Experimental results

Measurements on Er yield a melting point of 1790 K.

Measurements on CaBr2 yield a melting point of 1015 K.

By experiment, one obtains for Na4SiO4 (incongruent) a melting point of 1393 K.

Measurements on Po yield a melting point of 527 K.